Values from experiment

As measured, Li4CdGe2S7 (monoclinic, X-ray density) is found to have a density of 2.926 g/cm³.
Ca0.855Ba6.145Al4Sb9 (orthorhombic, calculated from X-ray cell) was studied experimentally, and its density equals 5.04 g/cm³.
As measured, MgO is found to have a density of 3.55 g/cm³.
As measured, Sb (trigonal, 295 K) is found to have a density of 6.7 g/cm³.
Al36.2O54.6Ti9.2 (amorphous, film, as-deposited by electron-beam evaporation) was studied experimentally, and its density equals 3.2 g/cm³.
In (I4/mmm, tetragonal, A6) was studied experimentally, and its density equals 7.284 g/cm³.
Bi (trigonal, 298 K) was studied experimentally, and its density equals 9.747 g/cm³.
As measured, LiW3O9F (orthorhombic bronze) is found to have a density of 6.79 g/cm³.